compound, source, standard entropy [J/(mol K)]
"BeO (hexagonal, 298 K)", measured, 14.109
TaB2 (298 K), measured, 47
MoOCl3, measured, 163.85
"Na2SO4 (Fddd, thenardite, 298 K)", measured, 149.6
Na2S2O7 (298 K), measured, 202.1
"KOH (crII, 298.15 K)", measured, 78.87
NbC (298 K), measured, 37.7
Cr (cubic), measured, 24
BeI2 (298 K), measured, 120.5
"CuSO4(H2O)5 (triclinic, 298 K)", measured, 305.4
IrBr3 (298.15 K), measured, 127.6
"Mg3Si4O10(OH)2 (talc, 298.15 K)", measured, 261.24
SeO3 (298 K), measured, 96
"KClO3 (monoclinic, 298 K)", measured, 143
Mn (α), measured, 32
InSb (298 K), measured, 86.19